Values from experiment

As measured, Cu6Sn5 (P63/mmc, NiAs type) is found to have a unit cell of a = 4.2 Å.
As measured, CoSi (P213, B20 (FeSi type)) is found to have a unit cell of a = 4.438 Å.
Y(BH4)3 (Pa-3, α, 298 K) was studied experimentally, and its unit cell equals a = 10.852 Å.
LaNiO3 (R-3c, rhombohedral perovskite) was studied experimentally, and its unit cell equals a = 5.457 Å, c = 13.146 Å.
CeAu1.5Ga2.5 (P4/nmm, CaBe2Ge2 type) was studied experimentally, and its unit cell equals a = 4.349 Å, c = 10.671 Å.
As measured, LiCoPO4 (olivine) is found to have a unit cell of a = 10.2 Å, b = 5.92 Å, c = 4.7 Å.
TbScO3 (orthorhombic perovskite, Pbnm setting) was studied experimentally, and its unit cell equals a = 5.465 Å, b = 5.729 Å, c = 7.917 Å.
Mg3Si2O5(OH)4 (chrysotile, approximate) was studied experimentally, and its unit cell equals a = 5.3 Å, b = 9.2 Å, c = 14.6 Å.
As measured, Mg3Si4O10(OH)2 (powder, talc 1Tc, triclinic cell, natural sample) is found to have a unit cell of a = 5.275 Å, b = 9.137 Å, c = 9.448 Å.
As measured, TbMn1.5Ni3.5 (F-43m, AuBe5 type) is found to have a unit cell of a = 7.02 Å.
CsBSi2O6 (Ia-3d, pollucite-type, cubic, possibly Cs-deficient, vacancies on Cs sites) was studied experimentally, and its unit cell equals a = 13.009 Å.
AuCN was studied experimentally, and its unit cell equals a = 3.41 Å, c = 5.1 Å.